Measurements on ZnO (at 3000 nm, in the basal plane) yield a refractive index of 1.9072.